Measured properties

formula, source, Curie temperature [°C]
CrO2 (powder), experimental, 116
Fe0.651Ni0.349, experimental, 250
Li0.5Fe2.25Ga0.25O4 (quenched from 1200 °C), experimental, 540
FeCr2O4, experimental, -185
Ni0.973Co0.027Fe2O4 (ceramic), experimental, 590
Ni0.96Co0.04, experimental, 410
Fe65Co35, experimental, 970
Sr2CrWO6 (perovskite), experimental, 180